Laboratory data

Measurements on Fe2SiO4 (at 589 nm, fayalite, greatest principal value) yield a refractive index of 1.88.
By experiment, one obtains for Al2O3 (at 3000 nm, sapphire, in the basal plane, 298 K) a refractive index of 1.71.
Measurements on Cu (at 650 nm, bulk) yield a refractive index of 0.1074.
By experiment, one obtains for KCl (film, near-infrared) a refractive index of 1.47.
Measurements on S (at 508 nm, α, orthorhombic, least principal value) yield a refractive index of 1.9876.
Measurements on AlBr3(H2O)6 (at 589 nm, middle principal value) yield a refractive index of 1.605.
Measurements on CaTi2O4(OH)2 (at 589 nm, kassite, greatest principal value) yield a refractive index of 2.21.
Measurements on ZnO (P63mc, at 589 nm, wurtzite) yield a refractive index of 2.0041.
By experiment, one obtains for CsTiOAsO4 (at 660 nm, least principal value, 298 K) a refractive index of 1.8771.
By experiment, one obtains for MnCO3 (at 589 nm, rhodochrosite, in the basal plane) a refractive index of 1.817.
Measurements on K2ZrSi2O7 (C2/m, at 589 nm, khibinskite, natural mineral, greatest principal value) yield a refractive index of 1.715.
By experiment, one obtains for Sb2S3 (Pnma, at 589 nm, D5_8 type, greatest principal value) a refractive index of 5.12.
Measurements on Nd2O3 (film, at 550 nm) yield a refractive index of 2.15.
By experiment, one obtains for H2O (at 530 nm, ice, wavelength approximate) a refractive index of 1.309.
Measurements on SiO2 (at 633 nm, quartz) yield a refractive index of 1.55.
Measurements on Na2SiO3(H2O)6 (at 589 nm, β, middle principal value) yield a refractive index of 1.475.
Measurements on (NH4)H2PO4 (at 546 nm) yield a refractive index of 1.48.
By experiment, one obtains for NaCl (at 405 nm, 293 K) a refractive index of 1.5666.
Measurements on C (diamond, violet light) yield a refractive index of 2.458.
By experiment, one obtains for ZrSiO4 (I41/amd, at 589 nm, zircon, in the basal plane) a refractive index of 1.943.
By experiment, one obtains for Ca3Al2(SiO4)3 (at 589 nm, grossular garnet) a refractive index of 1.744.
Measurements on WO3 (film, at 2000 nm) yield a refractive index of 2.
Measurements on Si3N4 (amorphous, film, at 632.8 nm, stoichiometric film grown by HTCVD) yield a refractive index of 2.1.
Measurements on Si (amorphous, film, hydrogenated, 35% H2) yield a refractive index of 2.485.
By experiment, one obtains for Se (at 1150 nm, γ, hexagonal, along c, 296 K) a refractive index of 3.573.
Measurements on CoSO4(H2O)7 (at 589 nm, bieberite, greatest principal value) yield a refractive index of 1.489.
By experiment, one obtains for HIO3 (at 600 nm, α, axes in IRE convention, b = 7.7333 A, along b, 298 K) a refractive index of 1.9665.
Measurements on Al4(SO4)(OH)10(H2O)10 (at 589 nm, paraluminite, least principal value) yield a refractive index of 1.463.
Measurements on MgF2 (at 589 nm, sellaite, natural mineral, in the basal plane) yield a refractive index of 1.378.
Measurements on Na2CO3(H2O)10 (at 589 nm, least principal value, 298 K) yield a refractive index of 1.405.
By experiment, one obtains for CsCl (Pm-3m, at 589 nm, CsCl structure, 298 K) a refractive index of 1.6418.
By experiment, one obtains for Be2SiO4 (at 589 nm, phenakite, least principal value) a refractive index of 1.654.